- Zr (P63/mmc, hcp, 673 K): elastic constant C13 (experimental) 66 GPa
- V2O3 (trigonal, 293 K): elastic constant C13 (experimental) 148 GPa
- Co (P63/mmc, ε, hcp): elastic constant C13 (experimental) 111 GPa
- U (α, 298 K): elastic constant C13 (experimental) 22 GPa
- Ag3AsS3 (R3c, proustite): elastic constant C13 (experimental) 30 GPa
- Bi (295 K): elastic constant C13 (experimental) 25 GPa
- Zn (hexagonal, adiabatic, 298 K): elastic constant C13 (experimental) 50 GPa
- U (orthorhombic, 293 K): elastic constant C13 (experimental) 22 GPa
- SrSO4 (celestite, 298 K): elastic constant C13 (experimental) 60 GPa
- Mg2SiO4 (β): elastic constant C13 (experimental) 110 GPa
- NaNO2 (294 K): elastic constant C13 (experimental) 16 GPa
- HgIn2Te4 (I-42m, defect stannite, 77 K): elastic constant C13 (experimental) 22 GPa
- MnF2 (P42/mnm, rutile, 300 K): elastic constant C13 (experimental) 71 GPa
- Mg2SiO4 (forsterite, 298 K): elastic constant C13 (experimental) 69 GPa
- SiO2 (α-quartz, 293 K): elastic constant C13 (experimental) 12 GPa
- PbMoO4 (tetragonal): elastic constant C13 (experimental) 53 GPa
- CdGeAs2 (tetragonal, 298 K): elastic constant C13 (experimental) 60 GPa
- Al2O3 (R-3c, corundum, 900 K): elastic constant C13 (experimental) 110 GPa
- GaN (P63mc, wurtzite, bulk): elastic constant C13 (experimental) 106 GPa
- Re (P63/mmc, hcp, 298 K): elastic constant C13 (experimental) 206 GPa
- Ca5(PO4)3F (fluorapatite, natural Durango crystal, adiabatic, 298 K): elastic constant C13 (experimental) 62 GPa
- In (tetragonal, adiabatic, 298 K): elastic constant C13 (experimental) 42 GPa
- UPt3 (P63/mmc, hexagonal, 300 K): elastic constant C13 (experimental) 170 GPa
- ZnO: elastic constant C13 (experimental) 105 GPa
- HIO3 (orthorhombic, 293 K): elastic constant C13 (experimental) 12 GPa
- CdS (hexagonal (6mm)): elastic constant C13 (experimental) 46 GPa
- ZnO (hexagonal, constant electric field): elastic constant C13 (experimental) 105 GPa
- LiNbO3 (trigonal, adiabatic, 298 K): elastic constant C13 (experimental) 60 GPa
- TiO2 (tetragonal, 4/mmm): elastic constant C13 (experimental) 136 GPa
- LiTaO3 (trigonal, constant electric field): elastic constant C13 (experimental) 80 GPa
- C (P63/mmc, graphite): elastic constant C13 (experimental) 16 GPa
- Mg: elastic constant C13 (experimental) 22 GPa